composition, source, density [g/cm³]
"WC (approximate, 297 K)", experimental, 16
"Se (hexagonal, given as specific gravity)", experimental, 4.8